Experimental results

composition, source, refractive index
"ZnS (at 488 nm, hexagonal, in the basal plane)", lab-measured, 2.43
Si (at 400 nm), lab-measured, 5.59
"MnMgSi2O6 (P21/c, at 589 nm, kanoite, natural, Mn1.02Mg0.88Fe0.10, least principal value)", lab-measured, 1.715
InSb (approximate), lab-measured, 3.9